In the laboratory, CaAl4O7 (α, monoclinic, incongruent, approximate) shows a melting point of 1760 °C. In the laboratory, Cr5Si3 shows a melting point of 1650 °C. According to lab measurements, Tl4SnS4 (monoclinic, congruent) has a melting point of 450 °C. In the laboratory, Nd2O3 (freezing point) shows a melting point of 2230 °C. In the laboratory, FeCr2O4 (chromite) shows a melting point of 2160 °C. According to lab measurements, Ti3O (hcp solid solution, maximum, at 25 at.% O) has a melting point of 1900 °C. According to lab measurements, I2 (orthorhombic) has a melting point of 113 °C. According to lab measurements, CaF2 has a melting point of 1420 °C.